Experimental results

formula	unit cell (experimental)
Al2SiO5 (sillimanite)	a = 7.486 Å, b = 7.675 Å, c = 5.775 Å
BaCo1.2Ti1.2Fe9.6O19 (P63/mmc, ceramic, M-type hexaferrite, sintered with 3 wt% Bi2O3 and 1.00 wt% Nb2O5)	a = 5.894 Å
Fe31Gd4C3 (R-3m, Th2Zn17 type)	a = 8.647 Å, c = 12.461 Å
Ge (cubic)	a = 5.657 Å
Nd1.1217Fe4B4 (Fe-B sublattice subcell of composite structure, 298 K)	c = 3.902 Å
NbS2Cl2 (NbS2Cl2 type, monoclinic, C2/m cell)	c = 6.68 Å
Pb2Sb2S5 (orthorhombic)	a = 19.808 Å
K2ThF6 (Fm-3m, α, cubic fluorite type, unannealed, metal atoms statistically distributed)	a = 6.006 Å
SrTe (Fm-3m, NaCl type, 298 K)	a = 6.66 Å
CaCe2(CO3)3F2 (parisite-(Ce), hexagonal, pseudo-hexagonal cell)	a = 7.143 Å, c = 28.11 Å
AlN (hcp)	a = 3.11 Å, c = 4.975 Å
PuZn2 (Fd-3m, Cu2Mg type, Zn-rich)	a = 7.747 Å
TmTe	a = 6.346 Å
CaAl2Si3O10(H2O)3 (scolecite, Aa setting, beta near 110 deg)	a = 9.85 Å, b = 18.98 Å, c = 6.52 Å
Ba2YAlO5 (monoclinic)	a = 7.231 Å, b = 7.43 Å, c = 6.022 Å
KClO3 (orthorhombic, high-temperature, 553 K)	a = 13.8 Å, b = 5.64 Å, c = 4.74 Å
K2PtCl6 (Fm-3m)	a = 9.745 Å
Ba2GeS4 (orthorhombic)	c = 12.221 Å
TiN (bulk, stoichiometric)	a = 4.24 Å
ThRhAl (P-62m, Fe2P type, along c)	c = 4.12 Å
Ag3.2Hg2.4SiSe6 (δ, cubic)	a = 10.711 Å
YbBa2Cu3O7 (orthorhombic)	a = 3.799 Å, b = 3.873 Å, c = 11.65 Å
RbLiSO4 (IV, c-unique setting, fivefold superstructure, 446 K)	a = 9.157 Å, b = 5.316 Å, c = 43.654 Å
Ca2Al(OH)6ClO4	a = 5.75 Å, c = 9.5 Å